[lab-measured] BF3 (orthorhombic): melting point = 144.79 K
[lab-measured] Yb2O3: melting point = 2684 K